As measured, Nb0.25Hf0.75 (arc-melted, annealed at 2000 C) is found to have a work function of 3.78 eV.
As measured, U (Im-3m, γ) is found to have a work function of 3.39 eV.
As measured, Pd (polycrystal) is found to have a work function of 4.99 eV.
As measured, Fe (approximate value) is found to have a work function of 4.5 eV.
As measured, W is found to have a work function of 4.61 eV.
NbSi2 was studied experimentally, and its work function equals 4.34 eV.
Sb2Te3 (bulk material) was studied experimentally, and its work function equals 4.45 eV.
LaS (1500 K) was studied experimentally, and its work function equals 3.73 eV.
As measured, Al ((100) face) is found to have a work function of 4.27 eV.
As measured, La2S3 (1500 K) is found to have a work function of 3.74 eV.
As measured, W ((111) face) is found to have a work function of 4.45 eV.
As measured, Ta (outgassed surface, 293 K) is found to have a work function of 4.05 eV.
WSi2 was studied experimentally, and its work function equals 4.62 eV.
As measured, TiC ((110) face) is found to have a work function of 3.7 eV.
As measured, Fe (β, relatively uncertain) is found to have a work function of 4.62 eV.
As measured, W ((100) face, Richardson work function, from slope of Richardson plot) is found to have a work function of 4.58 eV.